Reported measurements

| composition | refractive index, measured |
|---|---|
| MgHAsO4(H2O)4 (at 589 nm, brassite, biaxial crystal) | 1.5 |
| NaF (at 1480 nm) | 1.3 |
| SnTe | 6.5 |
| Tl2SeO4 (Pnma, at 589 nm, orthorhombic, middle principal value) | 2 |